composition, source, unit cell
"FeAl2O4 (Fd-3m, spinel)", experimental, a = 8.16 Å
"Al4.53Si1.31Ti0.17O9.74 (powder, mullite, 4.2 wt% TiO2, formula from wt% analysis)", experimental, "a = 7.56 Å, b = 7.7 Å, c = 2.89 Å"
Bi (R-3m), experimental, "a = 4.55 Å, c = 11.85 Å"
"TaN (P-6m2, δ, WC type, N-deficient, TaN0.80-TaN0.90)", experimental, "a = 2.92 Å, c = 2.88 Å"
"Ag24As2GeS18 (spryite, low-temperature orthorhombic superstructure, 30 K)", experimental, "a = 14.87 Å, b = 22.24 Å, c = 10.39 Å"
NiP2 (monoclinic), experimental, "a = 6.37 Å, b = 5.62 Å, c = 6.07 Å"
"U2N3 (α, body-centred cubic)", experimental, a = 10.68 Å
Ti2GaN (hexagonal), experimental, c = 13.33 Å
K0.30MoO3 (blue bronze), experimental, "a = 18.25 Å, b = 7.56 Å, c = 9.85 Å"
Mn11Si19 (tetragonal), experimental, a = 5.53 Å
Ti2S3 (hP6.7), experimental, "a = 3.44 Å, c = 11.44 Å"
UO2.9 (orthorhombic), experimental, "a = 6.91 Å, b = 3.92 Å, c = 4.16 Å"
"CaBeF4 (I41/amd, zircon type)", experimental, c = 6.22 Å
BaSO4 (barite), experimental, "a = 8.88 Å, b = 5.46 Å, c = 7.16 Å"
"Cd0.035Mn0.965Se (Fm-3m, NaCl type, CdSe solubility limit at 500 C)", experimental, a = 5.47 Å
Pa (A26), experimental, "a = 3.92 Å, c = 3.24 Å"
RbCoF4, experimental, "a = 12.22 Å, c = 12.36 Å"
"Be (Im-3m, β, bcc, high-temperature phase)", experimental, a = 2.55 Å
"Pr (P63/mmc, hcp-4 (dhcp), 298 K)", experimental, a = 3.68 Å
Yb5S(SiO4)3 (hexagonal structure), experimental, "a = 9.72 Å, c = 6.48 Å"
"NiS (P63/mmc, B8_1 (NiAs type))", experimental, "a = 3.44 Å, c = 5.35 Å"
"PbFe3(PO4)2(OH)5(H2O) (R-3m, kintoreite)", experimental, "a = 7.33 Å, c = 16.89 Å"
"PrBa2Cu2.55Al0.45O7 (ceramic, oxygen content 7-δ)", experimental, "a = 3.92 Å, b = 3.93 Å, c = 11.68 Å"
Mg3Si2O5(OH)4 (clinochrysotile 1Mc1), experimental, "a = 5.35 Å, b = 9.25 Å, c = 7.35 Å"